Measured properties

formula & method & heat of adsorption [kcal/mol] \\
\hline
CuCl (for CO) & experiment & 10.2 \\
Ta (physical adsorption, for Xe) & experiment & 5.3 \\
Cr2O3 (initial heat, reduced surface, for CO2, 298 K) & experiment & 31 \\
W (film, isosteric, at zero coverage, for H2, 298 K) & experiment & 45 \\
Ni (for CO) & experiment & 35 \\
W (for Rb) & experiment & 60 \\
ZnO (oxidised catalyst surface, initial differential heat, for CO, 273 to 293 K) & experiment & 18 \\
W ((110) face, desorption activation energy, state 1, nonactivated adsorption, for Ag) & experiment & 66 \\
Mo (film, initial heat, polycrystalline film, for CO) & experiment & 75 \\
Pt ((111) face, for H2) & experiment & 17.5 \\
W (per mole of O atoms, from temperature dependence of adsorption time, for O, 2362 to 2548 K) & experiment & 147 \\
W ((110) face, per H atom, for H) & experiment & 68 \\